Experimental results

| formula | refractive index, experimental |
|---|---|
| Ge25Se75 (amorphous, at 5000 nm) | 2.36 |
| PbFe2(AsO4)2(OH)2 (at 589 nm, carminite, natural mineral, Cornwall, middle principal value) | 2.05 |
| BaSO4 (powder, filler pigment) | 1.64 |
| Te (crystalline, long-wavelength limit) | 5.3 |
| Y3Al5O12 (Ia-3d) | 1.822 |
| Mg2B8O14(H2O)5 (at 589 nm, halurgite, least principal value) | 1.532 |
| CaZnF4 (at 589 nm, along c) | 1.455 |
| S (at 589 nm, orthorhombic sulphur, mean of the principal indices) | 2.077 |
| TeO2 (P41212, at 1550 nm, paratellurite, in the basal plane) | 2.179 |
| CuFe2(OH)2(PO4)2(H2O)4 (at 589 nm, middle principal value) | 1.742 |
| BaSO4 (at 589 nm, barite, middle principal value) | 1.636 |
| Ge2Sb2Te5 (film, at 650 nm, HCP) | 3.9 |
| (UO2)Si7O15 (at 589 nm, uranosilite, least principal value) | 1.57 |
| CaZrSi2O7 (at 589 nm, middle principal value) | 1.736 |
| Cu(NO3)2 (at 589 nm, middle principal value) | 1.719 |
| Sm(BrO3)3(H2O)9 (at 589 nm, hexagonal, in the basal plane) | 1.605 |
| Al2SiO5 (kyanite, natural mineral) | 1.72 |
| MgF2 (polycrystal, at 5000 nm, Intran 1) | 1.337 |
| KCl (at 656 nm, 293 K) | 1.4878 |
| Na2Fe2Al(PO4)3 (P21/c, at 589 nm, wyllieite, natural mineral, greatest principal value) | 1.696 |
| NaAlSi2O6 (at 589 nm, jadeite, relatively pure natural mineral, approximate, least principal value) | 1.654 |
| NH4Pr(SeO4)2 (at 589 nm, greatest principal value) | 1.7 |
| LiIO3 (at 1064 nm, hexagonal, along c) | 1.72 |
| Zn2(AsO4)(OH) (Pnnm, at 589 nm, adamite, natural, Mapimi, greatest principal value) | 1.763 |